Laboratory data

[lab-measured] Si (along [110], 298 K): longitudinal speed of sound = 9.175 km/s
[lab-measured] Al2O3 (ceramic, average over several tests, density 3.9 g/cm3): longitudinal speed of sound = 10.7 km/s
[lab-measured] MgO (extrapolated to zero pressure from 20-40 kbar, along [110], 298 K): longitudinal speed of sound = 9.934 km/s
[lab-measured] CaSiO3 (wollastonite): longitudinal speed of sound = 7.48 km/s